Values from experiment

## Sr0.58Ba0.42Nb1.94O6 (film, tetragonal tungsten bronze, along c)
Experimental results
refractive index: 2.1

## AlN (at 413 nm, hexagonal, at photon energy 3 eV)
Experimental results
refractive index: 2.1

## Ce(NO3)4(H2O)5 (at 589 nm, least principal value)
Experimental results
refractive index: 1.6

## Ni (at 1500 nm)
Experimental results
refractive index: 3.2

## Mn3Al2Si3O12 (at 589 nm, spessartine)
Experimental results
refractive index: 1.8

## GaAs (near infrared)
Experimental results
refractive index: 3.4

## Ca4Al2O6Cl2(H2O)10 (at 589 nm, hexagonal, in the basal plane)
Experimental results
refractive index: 1.6

## LiAlSiO4 (at 589 nm, orthorhombic, least principal value)
Experimental results
refractive index: 1.6

## MgO (at 589 nm, periclase)
Experimental results
refractive index: 1.7

## NiCl2(H2O)6 (at 589 nm, least principal value, 298 K)
Experimental results
refractive index: 1.5

## Y3Al5O12 (Ia-3d, at 589 nm, garnet)
Experimental results
refractive index: 1.8

## Ca6Al2(CO3)3(OH)12(H2O)26 (at 589 nm, ettringite type (AFt), in the basal plane)
Experimental results
refractive index: 1.5

## NaCl (Fm-3m, at 831 nm, rock salt)
Experimental results
refractive index: 1.5

## CsI (at 2000 nm, cubic, 298 K)
Experimental results
refractive index: 1.7

## (K2CO3)2(H2O)3 (at 589 nm, least principal value)
Experimental results
refractive index: 1.5

## NaH2AsO4(H2O) (at 589 nm, orthorhombic, least principal value)
Experimental results
refractive index: 1.5

## Co (at 500 nm)
Experimental results
refractive index: 1.9

## K5ThF9 (at 589 nm, least principal value)
Experimental results
refractive index: 1.4

## As40S30Se30 (amorphous, film, at 632.8 nm, before light exposure, film under 100 nm thick)
Experimental results
refractive index: 2.7

## CaMg0.52Fe0.48(CO3)2 (R-3, at 589 nm, ankerite, along c)
Experimental results
refractive index: 1.5

## ZnAl4(OH)12SO4(H2O)3 (at 589 nm, middle principal value)
Experimental results
refractive index: 1.5

## Y2(SO4)3(H2O)8 (at 589 nm, least principal value)
Experimental results
refractive index: 1.5

## MgCO3(H2O)3 (Pmmm, at 589 nm, orthorhombic, middle principal value)
Experimental results
refractive index: 1.5

## Hg2ClO (at 671 nm, terlinguaite, least principal value)
Experimental results
refractive index: 2.4

## SiC
Experimental results
refractive index: 2.6

## NaAlSi3O8 (P-1, at 589 nm, albite, low temperature modification, natural mineral, 0-10 mol% anorthite, least principal value)
Experimental results
refractive index: 1.5

## NaAl(SO4)2(H2O)12 (at 589 nm, alum, 290 to 301 K)
Experimental results
refractive index: 1.4

## Ti (at 775 nm)
Experimental results
refractive index: 2.4

## SiO2 (amorphous, at 632.8 nm, approximate value)
Experimental results
refractive index: 1.5

## YAlO3 (at 1000 nm, orthorhombic, greatest principal value, 293 K)
Experimental results
refractive index: 1.9

## YAl3(BO3)4 (at 656.3 nm, Nd-doped (NYAB), along c)
Experimental results
refractive index: 1.7

## FeCO3 (R-3c, at 589 nm, siderite, in the basal plane, 298 K)
Experimental results
refractive index: 1.9